Reported measurements

Experiments find that Sm2BaZnO5 (powder, against alpha-Fe; dilute Fe dopant, signal of 34% area, for Fe) has an isomer shift of 0.32 mm/s.

Experiments find that BaFe2S3 (relative to Fe metal, for Fe, 78 K) has an isomer shift of 0.53 mm/s.

Experiments find that KFe3FeSi3O10(OH)2 (ferriannite, relative to Fe foil, Fe2+ at M1 site, for Fe, 298 K) has an isomer shift of 1.16 mm/s.

Experiments find that EuSi (relative to Sm2O3, 151Eu 21.6 keV, for Eu, 4.2 K) has an isomer shift of -10.8 mm/s.

Experiments find that K4Ru(CN)6 (relative to Ru metal, for Ru, 4.2 K) has an isomer shift of -0.25 mm/s.

Experiments find that TiFe2 (P63/mmc, MgZn2 type, relative to α-Fe; 2a and 6h sites, paramagnetic, for Fe, 298 K) has an isomer shift of -0.286 mm/s.

Experiments find that DyFe4B4 (R1+eFe4B4 tetragonal (eta phase), relative to iron at room temperature; approximate formula, slight rare-earth excess, for Fe, 300 K) has an isomer shift of 0.014 mm/s.

Experiment gives FeCrO3 (α (haematite), relative to natural iron, sextet, for Fe, 300 K) an isomer shift of 0.29 mm/s.

Experiments find that EuSn (relative to Sm2O3, 151Eu 21.6 keV, for Eu, 4.2 K) has an isomer shift of -12 mm/s.

Experiments find that FeCl2(H2O)2 (relative to iron metal, for Fe, 100 K) has an isomer shift of 1.09 mm/s.

Experiment gives C (diamond, vs alpha-Fe; dilute implanted 57Fe, tetrahedral interstitial site, HTHP diamond, for Fe, 298 K) an isomer shift of 0.03 mm/s.

Experiments find that Fe3O4 (Fd-3m, magnetite, relative to alpha-Fe; Fe2.5+ (octahedral) sextet, accessory magnetite in Balangero chrysotile, for Fe, 298 K) has an isomer shift of 0.68 mm/s.

Experiment gives EuFeO3 (against 151Sm (SmF3) source, for Eu, 78.1 K) an isomer shift of 0.9 mm/s.

Experiment gives Fe3O4 (against metallic Fe; Fe3+ A site, for Fe, 298 K) an isomer shift of 0.25 mm/s.

Experiments find that YbNi2 (61Ni, relative to 15% Cr/Ni alloy, for Ni, 4.2 K) has an isomer shift of 0.04 mm/s.

Experiment gives PtO (relative to 195Au/Pt source, for Pt) an isomer shift of -0.34 mm/s.

Experiment gives Ca0.2Fe1.4Mg1.2Si3.5Al0.3O10(OH)2 (smectite, against Fe metal; octahedral Fe2+, 6% of area, for Fe, 298 K) an isomer shift of 1.13 mm/s.

Experiment gives FeOOH (goethite, relative to Fe foil, for Fe, 4.2 K) an isomer shift of 0.489 mm/s.

Experiment gives Fe3O4 (film, magnetite, against alpha-Fe, lower-field sextet, sample B1, for Fe, 298 K) an isomer shift of 0.66 mm/s.

Experiments find that Fe3O4 (magnetite, vs alpha-Fe; stoichiometric, sextet with 59.8% of area, for Fe, 298 K) has an isomer shift of 0.72 mm/s.

Experiments find that Fe8(OH)16CO3 (green rust GR1, Fe(II) doublet D1, vs alpha-Fe at ambient, for Fe, 78 K) has an isomer shift of 1.28 mm/s.

Experiment gives NpBr3 (relative to NpAl2, for Np) an isomer shift of 36.4 mm/s.

Experiments find that Ca2.5Ce0.5Zr2Fe3O12 (garnet, relative to alpha-Fe, tetrahedral site T1, for Fe, 298 K) has an isomer shift of 0.181 mm/s.

Experiment gives ThO2 (232Th, against Th source, for Th, 25 K) an isomer shift of 0.08 mm/s.